Measured properties

[measured] In (from heat flux at 100 K/cm gradient): thermal conductivity = 82 W/(m K)
[measured] MoSi2 (ceramic): thermal conductivity = 50 W/(m K)
[measured] BeO (ceramic, α, ~99% BeO, 3.008 g/cm3, 673 K): thermal conductivity = 59 W/(m K)
[measured] Mg2Al4Si5O18 (ceramic, cordierite, sample density 2.3 g/cm3, 773 K): thermal conductivity = 2.3 W/(m K)
[measured] MnSi1.8 (polycrystal, higher manganese silicide, lattice part, two-band analysis; same for Al-doped, constant to 823 K, 300 K): thermal conductivity = 2.3 W/(m K)
[measured] Ce (fcc): thermal conductivity = 11 W/(m K)
[measured] W (100 K): thermal conductivity = 214 W/(m K)
[measured] CoSb3 (Im-3, polycrystal, skutterudite, hot-pressed, >95% dense, 298 K): thermal conductivity = 12 W/(m K)
[measured] Ni (commercially pure nickel (Ni 200), 299 K): thermal conductivity = 70 W/(m K)
[measured] C (graphite, pyrolytic, in the basal plane, 1000 K): thermal conductivity = 534 W/(m K)
[measured] Mg2Ge (Fm-3m, antifluorite, lattice part): thermal conductivity = 6.6 W/(m K)
[measured] Cu0.776Mn0.224 (332 K): thermal conductivity = 17 W/(m K)